When Cu4ZnGe2Se7 (monoclinic, calculated from X-ray cell) is measured, the density is 5.606 g/cm³. Researchers measured NaBO2 (hexagonal crystals, 298 K) and found that its density is 2.46 g/cm³. When Li0.5Fe2.5O4 is measured, the density is 4.75 g/cm³. When RbIn(SO4)2(H2O)12 is measured, the density is 2.107 g/cm³. When KIn2F7 (P21/m) is measured, the density is 4.58 g/cm³. When Lu is measured, the density is 10 g/cm³. Researchers measured Gd and found that its density is 7.906 g/cm³. Researchers measured SiO2 (amorphous, lechatelierite, given as specific gravity) and found that its density is 2.2 g/cm³. When Cs2Hg6S7 is measured, the density is 6.94 g/cm³. Researchers measured Ca9.715B6C1.43N10.57 (cubic, X-ray density) and found that its density is 2.5692 g/cm³. Researchers measured CuScSi (P-62m, powder, Fe2P type, X-ray density) and found that its density is 4.85 g/cm³. When AlN (P63mc, ceramic, wurtzite, hot-pressed at 1980 C, listed as 100% dense) is measured, the density is 3.24 g/cm³. Researchers measured CdCe2Se4 (I-43d, Th3P4 type) and found that its density is 6.67 g/cm³. Researchers measured Bi2U2O9(H2O)3 (uranosphaerite, measured specific gravity) and found that its density is 6.36 g/cm³. Researchers measured SiO2 (amorphous, film, photo-CVD film) and found that its density is 2.1 g/cm³. Researchers measured Sc2O3 (293 K) and found that its density is 3.86 g/cm³. Researchers measured CaAl2Si4O12(H2O)4 (laumontite, approximate) and found that its density is 2.3 g/cm³. Researchers measured K and found that its density is 0.91 g/cm³. Researchers measured NaH (Fm-3m, rock-salt) and found that its density is 1.396 g/cm³. When CaMgFe(PO4)2(OH)(H2O)4 (Pbca, segelerite, calculated from X-ray cell) is measured, the density is 2.61 g/cm³. When Cu3(OH)2(CO3)2 (P21/c, azurite, 298 K) is measured, the density is 3.787 g/cm³. When TlGaSn2Se6 (trigonal, X-ray density) is measured, the density is 5.6301 g/cm³. When NH4Br (powder, CsCl type, 301 K) is measured, the density is 2.429 g/cm³. Researchers measured FeCr2S4 (daubréelite) and found that its density is 3.866 g/cm³. Researchers measured PuBi (Fm-3m, NaCl type, X-ray density) and found that its density is 11.62 g/cm³. Researchers measured (NPF2)4 (P21/c, monoclinic, high-temperature form) and found that its density is 2.18 g/cm³. When FeCO3 (R-3c, siderite) is measured, the density is 4 g/cm³. Researchers measured Al(H3O)(UO2)(PO4)(OH)3(H2O)3 (ranunculite) and found that its density is 3.4 g/cm³. When ZrP2 is measured, the density is 5.098 g/cm³. When Be2BO3(OH) (hambergite, from specific gravity) is measured, the density is 2.35 g/cm³. When Ge (73 K) is measured, the density is 5.339 g/cm³. When FeCr2O4 is measured, the density is 5.08 g/cm³.